Values from experiment

Q: What unit cell has been measured for Rh9As7 (hexagonal superstructure)?
A: a = 27.118 Å, c = 3.512 Å.

Task: give the experimental result for Be3N2 (cubic).
Answer: unit cell a = 8.14 Å

Q: What unit cell has been measured for Pb0.95Mn0.05Se (Fm-3m, NaCl type)?
A: a = 6.092 Å.

Q: What unit cell has been measured for La1.85Sr0.15CuO4 (I4/mmm, oxygen content 4-delta)?
A: a = 3.799 Å.

Task: give the experimental result for SrCl2(H2O)2 (monoclinic).
Answer: unit cell a = 11.688 Å, b = 6.405 Å, c = 6.696 Å

Q: What unit cell has been measured for Mn75Ga25 (I4/mmm, film, D0_22, epitaxial on Pt-buffered MgO(001), along a)?
A: a = 3.91 Å.

Q: What unit cell has been measured for SmFeO3 (powder, orthorhombic perovskite, Pbnm setting)?
A: a = 5.401 Å, b = 5.598 Å, c = 7.711 Å.

Task: give the experimental result for RbCl (Fm-3m, NaCl type).
Answer: unit cell a = 6.53 Å

Task: give the experimental result for NaH (Fm-3m, NaCl type).
Answer: unit cell a = 4.897 Å

Q: What unit cell has been measured for ZrB2 (P6/mmm, AlB2 type)?
A: a = 3.169 Å, c = 3.53 Å.

Q: What unit cell has been measured for Ag2CdSnSe4 (orthorhombic)?
A: b = 7.314 Å.

Q: What unit cell has been measured for MnFeCrO4 (Fd-3m, spinel)?
A: a = 8.46 Å.

Task: give the experimental result for Kr (fcc, 50 K).
Answer: unit cell a = 5.692 Å

Q: What unit cell has been measured for DyH2 (fcc)?
A: a = 5.201 Å.

Q: What unit cell has been measured for TiGeTe6 (monoclinic, 113 K)?
A: a = 13.972 Å, b = 3.909 Å, c = 17.454 Å.

Q: What unit cell has been measured for ScAl2 (Fd-3m, Cu2Mg type)?
A: a = 7.58 Å.

Task: give the experimental result for CsFeF3 (P63/mmc, hexagonal BaTiO3 type).
Answer: unit cell a = 6.164 Å, c = 14.87 Å

Task: give the experimental result for Lu5Ni19B6 (P6/mmm, 298 K).
Answer: unit cell c = 16.971 Å

Task: give the experimental result for Mn23C6 (Cr23C6 type).
Answer: unit cell a = 10.61 Å

Q: What unit cell has been measured for GdAl (CeAl type)?
A: a = 9.274 Å, b = 7.679 Å, c = 5.584 Å.

Task: give the experimental result for KNCO (F5_2).
Answer: unit cell a = 6.08 Å, c = 7.04 Å

Task: give the experimental result for Ho4S3(Si2O7) (tetragonal).
Answer: unit cell a = 11.66 Å, c = 13.558 Å

Task: give the experimental result for Cs3Yb2Br9 (R-3c, powder, Cs3Tl2Cl9 type).
Answer: unit cell a = 13.52 Å, c = 19.32 Å

Q: What unit cell has been measured for MnFe2O4 (Fd-3m, spinel, regression of lattice parameter data, value at 0 C, 273 K)?
A: a = 8.497 Å.

Task: give the experimental result for PbSe (Fm-3m, NaCl type, 300 K).
Answer: unit cell a = 6.127 Å

Q: What unit cell has been measured for GdO(OH) (monoclinic)?
A: a = 6.06 Å, b = 3.71 Å, c = 4.34 Å.

Q: What unit cell has been measured for DyRu3B2 (P6/mmm, hexagonal CeCo3B2 type)?
A: a = 5.474 Å.

Task: give the experimental result for CrSb2 (loellingite, 80 K).
Answer: unit cell a = 6.018 Å, b = 6.874 Å, c = 3.27 Å

Task: give the experimental result for Sn10Ga14As22I8 (clathrate-I).
Answer: unit cell a = 11.083 Å

Q: What unit cell has been measured for Y3Fe4.70Si0.30O12 (Ia-3d, garnet)?
A: a = 12.356 Å.

Task: give the experimental result for Ir2Sc (Fd-3m, C15 Cu2Mg type).
Answer: unit cell a = 7.346 Å

Task: give the experimental result for CdS (P63mc, wurtzite, 300 K).
Answer: unit cell a = 4.136 Å, c = 6.714 Å